Laboratory data

composition	density (measured) [g/cm³]
GaFeO3 (Ga(2-x)Fe(x)O3 with x about 1, orthorhombic)	5.53
CsI (Tl-doped)	4.52
Na7Ca(Al6Si6O24)(S5)Cl (bystrite, calculated from X-ray cell)	2.412
CdGa2Se4 (I-4, defect chalcopyrite)	5.32
CeAl3(PO4)2(OH)6 (florencite)	3.59
SnS2 (288 to 298 K)	4.5
NH4NO3 (Pm-3m, G0_8 cubic, above 125.2 C)	1.55
Cs2ZnGe3Se8 (orthorhombic, X-ray density)	4.647